Values from experiment

Researchers measured Rb and found that its heat of fusion is 2.218 kJ/mol. Researchers measured Kr (solid) and found that its heat of fusion is 1.5 kJ/mol.